Reported measurements

Al2O3 (film, ion-beam sputtered) by measurement -> refractive index 1.65
SiO2 (at 589 nm, α-cristobalite, along c) by measurement -> refractive index 1.484